In the laboratory, Li3NbO4 (I23, powder, high-temperature form II, cubic) shows a unit cell of a = 8.429 Å. According to lab measurements, Mn1.13Ni1.03Fe0.23Ge0.61 (P63/mmc, polycrystal, Ni2In type, 298 K) has a unit cell of a = 4.152 Å, c = 5.406 Å. In the laboratory, Gd2Zr2O7 (Fd-3m, pyrochlore) shows a unit cell of a = 10.532 Å. In the laboratory, Al5Ru (decagonal quasicrystal, period along tenfold axis, rounded, along c) shows a unit cell of c = 16 Å.